Os2Y is a metal, with no band gap. LaOs4As12 is metallic, so its band gap is 0 eV.